Experimental results

## HoAl
Measured results
Curie-Weiss temperature: 22 K

## TbMn1.6Fe0.4 (Fd-3m, polycrystal, C15 Laves, MgCu2 type, Curie-Weiss fit above about 230 K)
Measured results
Curie-Weiss temperature: 156 K

## MnTiO3 (I)
Measured results
Curie-Weiss temperature: -219 K

## CoO (fcc)
Measured results
Curie-Weiss temperature: -330 K

## LaMnO3 (monoclinic, Mn4+-free, annealed in CO2-Ar-H2, fit below structural transition)
Measured results
Curie-Weiss temperature: 50 K

## La0.90Th0.10 (polycrystal, fcc, dilute Ce impurities in this host, host susceptibility subtracted, Curie-Weiss fit, for Ce)
Measured results
Curie-Weiss temperature: -24 K

## La1.85Sr0.15Cu0.97Ga0.03O4 (low-temperature Curie-Weiss fit with constant term, within 1 K)
Measured results
Curie-Weiss temperature: 0 K

## Eu2RuH6 (powder, Sr2RuH6 type, Curie-Weiss fit 85-296 K)
Measured results
Curie-Weiss temperature: 43 K

## Pr0.71Ca0.29MnO3 (Curie-Weiss fit to high-temperature susceptibility, phase-separated state)
Measured results
Curie-Weiss temperature: 105 K

## HoH2.62 (hexagonal, hcp Ho sublattice)
Measured results
Curie-Weiss temperature: -9 K

## NpNi2 (Fd-3m, MgCu2 type)
Measured results
Curie-Weiss temperature: 20 K

## Cd0.2Mn2.8O4
Measured results
Curie-Weiss temperature: -470 K

## Na2NiCoF7 (weberite type)
Measured results
Curie-Weiss temperature: -88 K

## Zr0.94Gd0.06Zn2
Measured results
Curie-Weiss temperature: 23 K

## Nd2(SO4)3 (fit at 83-373 K, diamagnetic correction)
Measured results
Curie-Weiss temperature: -42 K

## HoNiGe2 (Cmcm, CeNiSi2 type)
Measured results
Curie-Weiss temperature: -5 K

## PrPdSb (P63/mmc, CaIn2 type)
Measured results
Curie-Weiss temperature: -2 K

## GdNi2
Measured results
Curie-Weiss temperature: 78 K

## Cd0.6Mn2.4O4
Measured results
Curie-Weiss temperature: -540 K

## MnEr4S7 (C2/m, monoclinic, Y5S7 type)
Measured results
Curie-Weiss temperature: 0 K

## Er2Mn2O7 (monoclinic)
Measured results
Curie-Weiss temperature: -14 K

## Pr0.5Y0.5Ni2 (Fd-3m, C15 (MgCu2 type))
Measured results
Curie-Weiss temperature: -7 K

## FeF3 (amorphous, film, approximate)
Measured results
Curie-Weiss temperature: -490 K

## TmNiSi (Pnma, TiNiSi type)
Measured results
Curie-Weiss temperature: 8 K

## FeS
Measured results
Curie-Weiss temperature: -917 K

## Fe0.49Rh0.51 (paramagnetic Curie point)
Measured results
Curie-Weiss temperature: 640 K

## Cr2S3 (R-3, trigonal, Curie-Weiss fit above 300 K)
Measured results
Curie-Weiss temperature: -585 K

## Sr2IrO4 (I41/acd)
Measured results
Curie-Weiss temperature: 236 K

## MnAu (Pm-3m, CsCl type)
Measured results
Curie-Weiss temperature: -352 K

## K5V3F14 (fit over 60-190 K)
Measured results
Curie-Weiss temperature: -45 K

## Rh2MnSn (Fm-3m, L2_1)
Measured results
Curie-Weiss temperature: 413 K

## LaVO3 (very approximate, Curie-Weiss law poorly obeyed)
Measured results
Curie-Weiss temperature: -300 K